Experimental results

composition	unit cell (measured)
Mo2N	a = 4.169 Å